Experimental results

[experimental] Ag2O: unit cell = a = 4.7 Å
[experimental] CuLa3GeSe7 (hexagonal): unit cell = c = 6.13 Å
[experimental] Ag2HgSI2 (orthorhombic): unit cell = a = 13.84 Å, b = 7.47 Å, c = 7.1 Å
[experimental] TiFe0.81Cr0.13Ni0.06 (polycrystal, body-centred cubic, as-cast arc-melted alloy): unit cell = a = 3 Å
[experimental] Ni6Fe2(CO3)(OH)16(H2O)4 (reevesite): unit cell = a = 6.16 Å, c = 45.54 Å
[experimental] InAs (F-43m, zincblende, 298 K): unit cell = a = 6.05 Å
[experimental] Mg4SiN4 (12R): unit cell = a = 3.44 Å, c = 31.33 Å
[experimental] Ca2La2CuTi3O12 (B-site layer-ordered quadruple perovskite): unit cell = a = 3.87 Å, c = 15.69 Å